Values from experiment

| compound | Debye temperature [K], experimental |
|---|---|
| Al2O3 | 986 |
| Mo (from specific heat at T near half the Debye temperature, calorimetric) | 375 |
| Ag (low-temperature limit, calorimetric, 1 to 10 K) | 230 |
| Sb (rhombohedral, low-temperature limit (0 K), calorimetric) | 210 |
| Os (low-temperature limit, calorimetric, 0 K) | 500 |
| NH4ZnF3 (effective value at this temperature; heat capacity deviates from T^3 law, calorimetric, 5 K) | 400 |
| U (orthorhombic (α), elastic, 0 K) | 246 |
| S (from T-cubed law below 20 K, calorimetric) | 174 |
| CdS (P63mc, wurtzite) | 220 |
| Hg (solid, from data near half the Debye temperature, calorimetric) | 100 |
| GaSb | 250 |
| Y (calorimetric) | 256 |